For NaH₃(SeO₃)₂, the band gap is approximately 4.95 eV.

Samarium orthoferrite (SmFeO₃) is known to have a band gap of around 2.06 eV.